Values from experiment

LiH (7Li isotope, adiabatic, 298 K) | experimental | elastic constant C12 15 GPa